Nb3Al (Pm-3n, polycrystal, A15, wire, double rapid heating and quenching) by measurement -> superconducting temperature 18.4 K
UBe13 (polycrystal) by measurement -> superconducting temperature 0.92 K
TlSr2Ca0.5Y0.5Cu2O7 by measurement -> superconducting temperature 90 K
Zn by measurement -> superconducting temperature 0.92 K